Gap
- Li2SnS3: 2.38 eV
- K2Sn2S5: 2.36 eV